| Material | Eg (eV) |
|---|---|
| PuS | 0.24 |
| PuBe13 | 0 |
| PuCoGa5 | 0 |
| PuRh3 | 0 |